Reported measurements

Experiment gives PuAg3 (hexagonal) a Vickers hardness of 180 kgf/mm². Experiment gives Bi2Te3 (R-3m, tellurobismuthite, 25 g load) a Vickers hardness of 51 kgf/mm². Experiments find that U (β, approximate, just above α-β transition, 941 K) has a Vickers hardness of 30 kgf/mm². Experiment gives ZnO (zincite, parallel to cleavage) a Vickers hardness of 304 kgf/mm². Experiments find that Fe3C (cementite) has a Vickers hardness of 1340 kgf/mm². Experiment gives Pt (over 99.99% Pt, no cold reduction) a Vickers hardness of 40 kgf/mm². Experiment gives Pd (99.99% pure, vacuum annealed 3 h at 1300 C, 1273 K) a Vickers hardness of 9 kgf/mm². Experiments find that Pb3Zn3TeO6(VO4)2 (cheremnykhite, 10 g load) has a Vickers hardness of 673 kgf/mm². Experiments find that Ag (polycrystal, hydrogen annealed at 650 C) has a Vickers hardness of 25 kgf/mm². Experiment gives MoC (simple hexagonal) a Vickers hardness of 2250 kgf/mm². Experiments find that Rh0.740Pt0.260 (40 mass% Pt, HV 5) has a Vickers hardness of 164 kgf/mm². Experiments find that U (polycrystal, α, approximate, cast or alpha-rolled and annealed, 298 K) has a Vickers hardness of 220 kgf/mm².